Laboratory data

[measured] Zn: melting point = 418 °C
[measured] CeN: melting point = 2557 °C
[measured] NdS (Fm-3m, NaCl type): melting point = 2140 °C
[measured] YSi2: melting point = 1520 °C
[measured] Sm2O3: melting point = 2300 °C
[measured] K2Mo4O13: melting point = 546 °C
[measured] Na2HPO4(H2O)12: melting point = 40 °C
[measured] Na2(BH4)(NH2) (onset of melting): melting point = 220 °C
[measured] Te (gray): melting point = 450 °C
[measured] P (molecular P4): melting point = 44.2 °C
[measured] LiH (Fm-3m, NaCl type, dissociation pressure 27 mm Hg): melting point = 680 °C
[measured] SnBr2: melting point = 227 °C